Measured properties

Experiment gives Sr4CuMn2O9 (modulated BaNiO3-related, modulated structure with two c-axis subcell repeats) a unit cell of a = 9.6 Å. Experiments find that Cr3S4 (Fe3Se4 type, monoclinic) has a unit cell of a = 5.96 Å, b = 3.43 Å, c = 11.25 Å. Experiment gives Pb4Bi(SiO4)2(PO4) (apatite) a unit cell of a = 9.76 Å, c = 7.26 Å. Experiment gives SnO2 (orthorhombic) a unit cell of a = 4.71 Å, b = 5.73 Å, c = 5.21 Å.